Measured properties

composition	unit cell (experimental)
Ba10(AsO4)6F2 (apatite)	a = 10.41 Å, c = 7.83 Å
Cu0.585Mn0.415 (Cu-phase solid solution)	a = 3.73 Å